Experimental results

Measurements on Ta2Si (298 K) yield a formation enthalpy of -30 kcal/mol.